Reported measurements

- CaO (lime, 298 K): standard entropy (experimental) 38.1 J/(mol K)
- HgS (cinnabar, 298.15 K): standard entropy (experimental) 82.5 J/(mol K)